HfGeS (tetragonal) by measurement -> unit cell a = 3.61 Å, c = 7.94 Å
Cu(IO3)2 (α, 298 K) by measurement -> unit cell a = 5.569 Å, b = 5.111 Å, c = 9.27 Å
LaNiO3 (cubic cell) by measurement -> unit cell a = 3.86 Å
MgGeF6(H2O)6 (R-3) by measurement -> unit cell a = 9.58 Å, c = 9.78 Å
In0.13Co4Sb12 (filled skutterudite, 100 K) by measurement -> unit cell a = 9.039 Å
Ti2GeC (P63/mmc, 298 K) by measurement -> unit cell a = 3.078 Å, c = 12.934 Å
BaAl0.8Fe11.2O19 (ceramic, M-type hexaferrite, sintered with 3 wt% Bi2O3) by measurement -> unit cell a = 5.877 Å, c = 23.134 Å
SnTe (Fm-3m, rock-salt, 300 K) by measurement -> unit cell a = 6.33 Å
PbBi8Te13 (trigonal) by measurement -> unit cell a = 4.398 Å, c = 132.89 Å
K3IO5 (P4/ncc, powder) by measurement -> unit cell a = 5.924 Å, c = 18.13 Å
SrRuO3 (orthorhombic perovskite) by measurement -> unit cell a = 5.57 Å, b = 5.53 Å, c = 7.85 Å
Sb2S2O (kermesite) by measurement -> unit cell b = 8.21 Å
Zn70Mg11Sm19 ((Zn,Mg)4RE type, hexagonal) by measurement -> unit cell a = 14.3 Å, c = 14.1 Å
YBa2Cu3O7 (orthorhombic, perovskite-like, oxygen-deficient) by measurement -> unit cell a = 3.82 Å, b = 3.89 Å, c = 11.68 Å
Ga2Tb (P6/mmm, AlB2 type) by measurement -> unit cell a = 4.209 Å, c = 4.095 Å
PbS (Fm-3m, halite, 298 K) by measurement -> unit cell a = 5.936 Å
(NH4)2Mg3H4(PO4)4(H2O)8 (hannayite, synthetic, triclinic cell) by measurement -> unit cell a = 7.7 Å, b = 11.51 Å, c = 6.7 Å
Ca5(PO4)3F (P63/m, fluorapatite) by measurement -> unit cell a = 9.393 Å, c = 6.884 Å
OsO4 (I12/a1 setting, transformed from C2/c) by measurement -> unit cell a = 8.632 Å, b = 4.515 Å, c = 9.488 Å
Ca2MnAl2(SiO4)(Si2O7)O(OH) (piemontite) by measurement -> unit cell a = 8.843 Å, b = 5.664 Å, c = 10.15 Å
Cu11Sb2 (η (orthorhombic, near A3)) by measurement -> unit cell a = 9.29 Å, b = 8.18 Å, c = 8.63 Å
Se (hex) by measurement -> unit cell a = 4.36 Å
TiSi2 (orthorhombic) by measurement -> unit cell a = 8.253 Å
Pu (β, monoclinic, 366 K) by measurement -> unit cell a = 9.227 Å, b = 10.449 Å, c = 7.824 Å